As measured, (PbSe)1.14NbSe2 (misfit layer, monolayer NbSe2) is found to have a superconducting temperature of 2 K. TlBa2Ca4Cu5O13 (nominal ideal oxygen content) was studied experimentally, and its superconducting temperature equals 117 K.